composition	unit cell (lab-measured)
BaAl2Si2O8 (celsian)	a = 8.63 Å, b = 13.05 Å, c = 14.41 Å
LaPt2Ge2 (I4/mmm, CeAl2Ga2 type)	a = 4.412 Å, c = 9.923 Å
AgHg (P63/mmc, hcp)	a = 2.98 Å
CuU3O10 (preliminary, monoclinic cell, beta about 91 deg)	a = 7.575 Å, b = 6.473 Å, c = 16.679 Å
TbSe (Fm-3m, NaCl type)	a = 5.74 Å
Ni2P (P-62m, Fe2P type, annealed at 850 C)	c = 3.385 Å
CaNaCr(OH)6 (R3, 100 K)	a = 5.839 Å, c = 14.287 Å
BaGe2As2 (P42mc)	a = 7.786 Å, c = 8.664 Å
UCu5 (F-43m, AuBe5 type)	a = 7.021 Å
NpBr3 (β, PuBr3 type)	a = 12.65 Å, b = 4.11 Å, c = 9.15 Å
ZnAl2O4 (Fd-3m, spinel, 298 K)	a = 8.088 Å
SrFeO3 (P4/mmm, powder, tetragonal perovskite, oxygen-deficient, O content 3-delta)	a = 3.865 Å, c = 3.849 Å